- FeO: Curie-Weiss temperature (lab-measured) -190 K
- DyP: Curie-Weiss temperature (lab-measured) 9 K
- Ce (P63/mmc, polycrystal, β (dhcp), fields above 10 kOe): Curie-Weiss temperature (lab-measured) -41 K
- NdAlO3 (powder, Curie-Weiss fit above 550 K): Curie-Weiss temperature (lab-measured) -237 K
- GdCu2In (Fm-3m, L2_1 (Heusler)): Curie-Weiss temperature (lab-measured) -31 K
- MnO2: Curie-Weiss temperature (lab-measured) -480 K
- NiF2(H2O)4 (77 to 293 K): Curie-Weiss temperature (lab-measured) -19 K
- UGaNi (polycrystal, modified Curie-Weiss fit): Curie-Weiss temperature (lab-measured) 39 K
- Li4Mn5O12 (spinel): Curie-Weiss temperature (lab-measured) -55 K
- Gd0.56Ti0.44 (amorphous): Curie-Weiss temperature (lab-measured) 116 K
- PrB6 (Curie-Weiss fit from 15 K to room temperature): Curie-Weiss temperature (lab-measured) -44 K
- Rb2Cr(SO4)2(H2O)6: Curie-Weiss temperature (lab-measured) -0 K
- Cs2CuF4: Curie-Weiss temperature (lab-measured) 14 K
- EuSe (from inverse Verdet constant extrapolated to zero): Curie-Weiss temperature (lab-measured) 8.1 K
- HoRh2Si2 (I4/mmm, ThCr2Si2 type, fit above 100 K, in the basal plane): Curie-Weiss temperature (lab-measured) -9.3 K
- NdCuSi (P6/mmm, AlB2 type): Curie-Weiss temperature (lab-measured) -45 K
- CeCu2Si2 (Curie-Weiss fit above 50 K): Curie-Weiss temperature (lab-measured) -164 K
- Ag0.8709Mn0.1291 (approximate high-temperature Curie-Weiss fit, 433 to 815 K): Curie-Weiss temperature (lab-measured) 50 K
- NdP: Curie-Weiss temperature (lab-measured) 9.05 K
- NiSO4 (Cmcm, orthorhombic): Curie-Weiss temperature (lab-measured) -82 K
- N2H6FeF5: Curie-Weiss temperature (lab-measured) -150 K
- Sm3S4 (I-43d, Th3P4 type, from low-temperature data below about 4 K): Curie-Weiss temperature (lab-measured) -0.9 K
- FeCl2 (R-3m, CdCl2 type, in the basal plane): Curie-Weiss temperature (lab-measured) 9 K
- Dy (along c): Curie-Weiss temperature (lab-measured) 121 K
- EuSe: Curie-Weiss temperature (lab-measured) 9 K
- UPt2Ge2 (P4/nmm, CaBe2Ge2 type): Curie-Weiss temperature (lab-measured) -52 K
- Eu0.6Nd0.4O0.6N0.4 (Fm-3m, NaCl type): Curie-Weiss temperature (lab-measured) 70 K
- SmS: Curie-Weiss temperature (lab-measured) -201 K
- Nd (α, along c): Curie-Weiss temperature (lab-measured) 0 K
- Cs3V2O2F7 (2H-perovskite derived, Curie-Weiss fit above the 16 K susceptibility maximum, data up to 120 K): Curie-Weiss temperature (lab-measured) -9 K
- MnDy4Se7: Curie-Weiss temperature (lab-measured) -10 K
- Au2Mn (polycrystal): Curie-Weiss temperature (lab-measured) 383 K